Measured properties

compound & method & unit cell \\
\hline
CdP2 (α, orthorhombic, oP12) & experiment & a = 9.9 Å, b = 5.408 Å, c = 5.171 Å \\